Reported measurements

## Ni (film, at 1120 nm, 298 K)
Measured results
refractive index: 2.63

## Ca3Fe2(SiO4)3 (at 589 nm, andradite)
Measured results
refractive index: 1.875

## MnSiO3 (at 589 nm, rhodonite, greatest principal value)
Measured results
refractive index: 1.739

## LiIO3 (at 633 nm, along c)
Measured results
refractive index: 1.74

## NH4B5O8(H2O)4 (at 589 nm, middle principal value)
Measured results
refractive index: 1.431

## BeAl2O4 (chrysoberyl, mean of principal indices)
Measured results
refractive index: 1.74

## (NH4)2Zn(SO4)2(H2O)6 (at 431 nm, middle principal value)
Measured results
refractive index: 1.5041

## Nd2(MoO4)3 (at 589 nm, middle principal value)
Measured results
refractive index: 2.0239

## Ca5(PO4)3F (at 589 nm, apatite, least principal value, 298 K)
Measured results
refractive index: 1.642

## ZnGeP2 (I-42d, at 10000 nm, in the basal plane)
Measured results
refractive index: 3.0788

## LiB3O5 (Pna21, at 532 nm, middle principal value)
Measured results
refractive index: 1.6065

## Ca5(PO4)3Cl (at 589 nm, apatite, in the basal plane)
Measured results
refractive index: 1.668

## ZnGeP2 (at 3000 nm, along c)
Measured results
refractive index: 3.17

## Na4BeAlSi4O12Cl (at 589 nm, beryllosodalite, tetragonal, in the basal plane)
Measured results
refractive index: 1.496

## Pb5Ge3O11 (at 589 nm, greatest principal value)
Measured results
refractive index: 2.1662

## CsI (mid-IR optics)
Measured results
refractive index: 1.74

## Mg2UO2(CO3)3(H2O)18 (at 589 nm, bayleyite, middle principal value)
Measured results
refractive index: 1.49

## NiSeO4(H2O)6 (at 589 nm, tetragonal, in the basal plane)
Measured results
refractive index: 1.5393

## Ba2GeO4 (at 589 nm, orthorhombic, least principal value)
Measured results
refractive index: 1.83

## InP (at 652 nm, 300 K)
Measured results
refractive index: 3.41

## Fe2SiO4 (Pnma, at 589 nm, fayalite (olivine), least principal value)
Measured results
refractive index: 1.827

## Si (long-wavelength electronic limit)
Measured results
refractive index: 3.44

## CaB2(SiO4)2 (at 589 nm, greatest principal value)
Measured results
refractive index: 1.636

## GaN (P63mc, wurtzite, average between LO phonon and gap (n infinity), along c, 298 K)
Measured results
refractive index: 2.4